Measured properties

Experiment gives HfC (theoretical density) a density of 12.6 g/cm³. Experiment gives LuF3 (orthorhombic) a density of 8.33 g/cm³. Experiments find that K2CO3(H2O)2 has a density of 2 g/cm³. Experiment gives Th3Si5 (hexagonal, theoretical (X-ray) density) a density of 7.91 g/cm³. Experiments find that La (Im-3m, bcc) has a density of 5.97 g/cm³. Experiments find that LiCl(H2O) (tetragonal) has a density of 1.73 g/cm³. Experiments find that K4Sn2Se6 (triclinic, calculated from X-ray cell) has a density of 3.53 g/cm³. Experiment gives ZnS (wurtzite) a density of 4.03 g/cm³. Experiment gives Pt6Si5 a density of 13.373 g/cm³. Experiments find that SiC (ceramic, commercial armor ceramic) has a density of 3.2 g/cm³. Experiments find that Y2(SO4)3 (sample not very pure, 296 K) has a density of 2.949 g/cm³. Experiment gives Rb10(H2O)20Cd4Te(SnTe4)4 (calculated from X-ray cell, 203 K) a density of 3.429 g/cm³. Experiment gives Mg2Al4Si5O18 (P6/mcc, indialite, high cordierite (beryl type), 298 K) a density of 2.513 g/cm³. Experiment gives CsO2 (I4/mmm, C11a) a density of 3.77 g/cm³. Experiment gives NbSi2 (P6222, CrSi2 type) a density of 5.65 g/cm³. Experiment gives GeSnSb2Te5 (trigonal) a density of 6.46 g/cm³. Experiment gives NaCl (Fm-3m, halite, specific gravity) a density of 2.2 g/cm³. Experiment gives Cs2GeCl6 (cubic) a density of 3.45 g/cm³. Experiment gives ZrSiO4 (zircon, mineral, given as specific gravity) a density of 4.68 g/cm³. Experiment gives La (hexagonal) a density of 6.146 g/cm³. Experiment gives CuFeS2 (I-42d, chalcopyrite, X-ray density) a density of 4.18 g/cm³. Experiments find that CaAl2Si4O12(H2O)6 (chabazite, specific gravity of mineral) has a density of 2.1 g/cm³. Experiments find that Ni3(AsO4)2(H2O)8 (annabergite, 298 K) has a density of 2.907 g/cm³. Experiments find that Ag2Al (Mg type (hP2)) has a density of 8.12 g/cm³. Experiments find that Ce2(SO4)3 has a density of 3.912 g/cm³. Experiments find that LiH (288 to 293 K) has a density of 0.78 g/cm³. Experiments find that Ir has a density of 22.59 g/cm³. Experiment gives CaY3(CO3)4(OH)3(H2O)3 (tengerite) a density of 3.12 g/cm³. Experiment gives K2Cr2O7 (triclinic) a density of 2.69 g/cm³. Experiments find that MnSO4(H2O)5 (given as specific gravity) has a density of 2.103 g/cm³. Experiment gives HgSe (F-43m, sphalerite, 298 K) a density of 8.239 g/cm³. Experiments find that MgB2UO7 (Pbcm, orthorhombic) has a density of 4.7 g/cm³.